When KNO3 (rhomb, 298 K) is measured, the standard entropy is 133 J/(mol K). When NaOH (298 K) is measured, the standard entropy is 64 J/(mol K). When Cu (fcc, 298 K) is measured, the standard entropy is 33 J/(mol K). When Cr3C2 (S(298.15 K) - S(0 K), zero-point entropy not included, 298.15 K) is measured, the standard entropy is 86 J/(mol K). When Au2P3 (C2/m, 298 K) is measured, the standard entropy is 151 J/(mol K). When Tl (P63/mmc, α, hcp, 298 K) is measured, the standard entropy is 64 J/(mol K). When CuI is measured, the standard entropy is 97 J/(mol K). Researchers measured NaCN (298 K) and found that its standard entropy is 125 J/(mol K). When Fe (Im-3m, α, 298.15 K) is measured, the standard entropy is 27 J/(mol K). Researchers measured Rb2SeO4 (powder, derived from solubility and enthalpy data; possibly too large, 298.15 K) and found that its standard entropy is 232 J/(mol K). Researchers measured S (rhombic, 298.15 K) and found that its standard entropy is 32 J/(mol K). Researchers measured CaAl2Si2O8 (hexagonal, 298.15 K) and found that its standard entropy is 215 J/(mol K). When Co (hex, 298 K) is measured, the standard entropy is 30 J/(mol K). Researchers measured AlI3 (298 K) and found that its standard entropy is 190 J/(mol K). Researchers measured Pb5O4(SO4) (298 K) and found that its standard entropy is 425 J/(mol K). Researchers measured TlI (298 K) and found that its standard entropy is 123 J/(mol K). Researchers measured Ca3Si2O7(H2O)3 (298 K) and found that its standard entropy is 312 J/(mol K). When Bi2O3 (298 K) is measured, the standard entropy is 152 J/(mol K). Researchers measured CaSiO3 (298 K) and found that its standard entropy is 84 J/(mol K). Researchers measured Zn (298.15 K) and found that its standard entropy is 42 J/(mol K). When TiBr3 (R-3, 298 K) is measured, the standard entropy is 182 J/(mol K). Researchers measured CdTe (298 K) and found that its standard entropy is 93 J/(mol K). Researchers measured MnO2 (298 K) and found that its standard entropy is 53 J/(mol K). Researchers measured CaO (lime, 298 K) and found that its standard entropy is 38 J/(mol K). Researchers measured GaBr3 (298 K) and found that its standard entropy is 180 J/(mol K). Researchers measured CoSi2 (cubic, 298 K) and found that its standard entropy is 64 J/(mol K). When WCl6 is measured, the standard entropy is 254 J/(mol K). Researchers measured Mn(OH)2 (298 K) and found that its standard entropy is 99 J/(mol K). Researchers measured Ti (II, 298 K) and found that its standard entropy is 31 J/(mol K). Researchers measured Pb (298.15 K) and found that its standard entropy is 64 J/(mol K). Researchers measured Cu2TlSe2 (298 K) and found that its standard entropy is 216 J/(mol K). When KAlSi3O8 (K-feldspar, 298 K) is measured, the standard entropy is 214 J/(mol K).